Reported measurements

| formula | electronic permittivity, measured |
|---|---|
| Al2SiO5 (sillimanite, optical frequencies, along a) | 2.78 |
| KMnF3 | 2.07 |